{"formula": "Ti0.9995Fe0.0005 (α (hcp), onset of transition, annealed equilibrium alpha phase)", "source": "measured", "superconducting temperature [K]": 0.44}
{"formula": "Ti0.09Nb0.91", "source": "measured", "superconducting temperature [K]": 9.2}
{"formula": "Ti0.75Nb0.25 (Im-3m, β (bcc), quenched from 700 C and cold worked, before annealing)", "source": "measured", "superconducting temperature [K]": 7}
{"formula": "PdTl2 (I4/mcm, C16)", "source": "measured", "superconducting temperature [K]": 1.32}
{"formula": "YGa2 (P6/mmm, C32)", "source": "measured", "superconducting temperature [K]": 1.68}
{"formula": "In (film, maximum reported for thin films)", "source": "measured", "superconducting temperature [K]": 7}
{"formula": "Ba2LaCu3O7 (onset)", "source": "measured", "superconducting temperature [K]": 89}
{"formula": "AsPd2 (hexagonal, low-temperature phase)", "source": "measured", "superconducting temperature [K]": 0.6}
{"formula": "In0.73Tl0.27", "source": "measured", "superconducting temperature [K]": 3.36}
{"formula": "Nb3Ge (Pm-3n, A15, maximum observed)", "source": "measured", "superconducting temperature [K]": 23}
{"formula": "TmBa2Cu3O7.02 (Pmmm, orthorhombic)", "source": "measured", "superconducting temperature [K]": 90}
{"formula": "YBa2Cu3O7 (film, undoped 200 nm epitaxial film on MgO(100))", "source": "measured", "superconducting temperature [K]": 86.9}